composition & method & hole mobility [cm²/(V s)] \\
\hline
Ag2S (α, monoclinic) & experiment & 18 \\